| Material | Eg (eV) |
|---|---|
| EuNi2P2 | 0 |
| EuCdGeSe4 | 2.25 |
| EuO | 1.12 |
| EuSe | 1.8 |